- K3Fe(CN)6 (at 589 nm, least principal value): refractive index (experimental) 1.566
- Ca3SiO5 (at 589 nm, alite, monoclinic, least principal value): refractive index (experimental) 1.718
- LiAlO2 (at 633 nm, γ, along c): refractive index (experimental) 1.6014
- CdS (P63mc, at 1400 nm, wurtzite, in the basal plane, 300 K): refractive index (experimental) 2.3
- ThSiO4 (at 589 nm, huttonite, least principal value): refractive index (experimental) 1.898
- Au (at 5000 nm): refractive index (experimental) 1.81
- Pb3(PO4)2 (at 687 nm, along c): refractive index (experimental) 1.9232
- ZnS (F-43m, at 1600 nm, β, 298 K): refractive index (experimental) 2.2716
- Ca3MgSi2O8 (at 589 nm, merwinite, least principal value): refractive index (experimental) 1.706
- KF(HF)2 (at 589 nm, middle principal value): refractive index (experimental) 1.311
- Cu (at 1750 nm): refractive index (experimental) 0.83
- CsBr (at 488 nm): refractive index (experimental) 1.712